When SnSe (Pnma, total, along c, 300 K) is measured, the thermal conductivity is 1.9 W/(m K).
Researchers measured Ti (film, sputtered thin film in magneto-optical disk stack) and found that its thermal conductivity is 8 W/(m K).